Reported measurements

Measurements on Na2MoO4 (SOL-D) yield a melting point of 962 K.
By experiment, one obtains for Fe2O3 a melting point of 1840 K.
By experiment, one obtains for SrB6 a melting point of 2500 K.
Measurements on V (cubic) yield a melting point of 2190 K.
Measurements on Re2O7 yield a melting point of 570 K.
By experiment, one obtains for NiO (Fm-3m, halite) a melting point of 2260 K.
Measurements on ZrO2 (β) yield a melting point of 2950 K.
Measurements on CsPb(P3O9) yield a melting point of 814 K.